Reported measurements

## MnSO4(H2O)7 (P21/c, at 589 nm, mallardite, greatest principal value)
Lab-measured results
refractive index: 1.474